GaAs (film, 1.5e+15 carriers per cm³, n-type epitaxial layer, 3 kG, Hall, 300 K) | lab-measured | electron mobility 6600 cm²/(V s)